Reported measurements

By experiment, one obtains for Pm (hcp) a density of 7.26 g/cm³. Measurements on Nd2SiO4Se (orthorhombic, X-ray density, 111 K) yield a density of 6.246 g/cm³. Measurements on Ca5(PO4)3(OH) (P63/m, hydroxylapatite) yield a density of 3.08 g/cm³. By experiment, one obtains for TiAl a density of 3.8 g/cm³.